## Mg2GeO4 (olivine, 298 K)
Experimental results
elastic constant C13: 65 GPa

## Mg (adiabatic, 298 K)
Experimental results
elastic constant C13: 20.8 GPa

## U (α, 293 K)
Experimental results
elastic constant C13: 22 GPa

## Zn
Experimental results
elastic constant C13: 50.8 GPa

## ZnS (P63mc, wurtzite)
Experimental results
elastic constant C13: 46.8 GPa

## KAlSi3O8 (monoclinic, monoclinic, unique axis along z)
Experimental results
elastic constant C13: 44 GPa

## CaCO3 (R-3c, calcite, 298 K)
Experimental results
elastic constant C13: 54.46 GPa

## CaMg(SiO3)2 (monoclinic, monoclinic, unique axis along z)
Experimental results
elastic constant C13: 84 GPa

## Ho (300 K)
Experimental results
elastic constant C13: 21.5 GPa

## BaMgF4 (293 K)
Experimental results
elastic constant C13: 63.7 GPa

## LiNbO3 (constant electric field)
Experimental results
elastic constant C13: 71.08 GPa

## Co (P63/mmc, α (hcp), adiabatic, 298 K)
Experimental results
elastic constant C13: 101.9 GPa